Reported measurements

Researchers measured Mo3CoSi (tI56, approximate composition) and found that its unit cell is a = 12.646 Å, c = 4.889 Å.

Researchers measured Rb2MoO4 (powder, II, orthorhombic, Pmcn setting) and found that its unit cell is a = 6.375 Å, b = 11.112 Å, c = 8.097 Å.

Researchers measured Fe(OH)3 (bernalite) and found that its unit cell is a = 7.544 Å, b = 7.56 Å, c = 7.558 Å.

When GaN (P63mc, 3e+19 carriers per cm³, wurtzite, n-type, O-doped bulk crystal, along a, 298 K) is measured, the unit cell is a = 3.188 Å.

Researchers measured Ba3Co2Fe24O41 (Z-type) and found that its unit cell is a = 5.88 Å, c = 52.3 Å.

When Sr10(P0.99Mn0.01O4)6F2 (P63/m, apatite) is measured, the unit cell is a = 9.733 Å, c = 7.29 Å.

Researchers measured KRh4Sb10Sn2 (Im-3, filled skutterudite) and found that its unit cell is a = 9.282 Å.

Researchers measured AgPb2Br5 and found that its unit cell is a = 16.697 Å, b = 7.053 Å, c = 7.981 Å.